Experimental results

composition	thermal conductivity (measured) [W/(m K)]
(BiS)1.2(TiS2)2 (ceramic, misfit layer compound, lattice part, n-type, spark plasma sintered, 700 K)	0.3
Co (373 K)	85
ZnO (ceramic, approximate, 1073 K)	5.3
AlN (ceramic, 5 wt% Y2O3 sintering aid, annealed 50 h at 1800 C, 298 K)	224
NaAlSi2O6 (jadeite, average of literature measurements, mostly 20-35 C, 298 K)	5.6
AgCl (323 K)	1.1
Mo2N (γ, fcc)	17.88
Zn0.97Ni0.03O (P63mc, wurtzite, made by precipitation, 973 K)	8
TbB6 (ceramic, total, hot-pressed sample, 298 K)	20.1
Al2O3 (ceramic, 99.5 wt% Al2O3 sintered ceramic)	37
TiO2 (typical value, 1473.2 K)	3.2
Si	136
Si0.7Ge0.3 (n-type, doped thermoelectric alloy, 900 K)	3.93
AlN (ceramic, sintered, density 3.25 g/cm3, 298 K)	170
BaTiO3 (ceramic, 296 K)	4.5
Cu0.669Mn0.331 (composition converted from weight %, 293.15 K)	12.8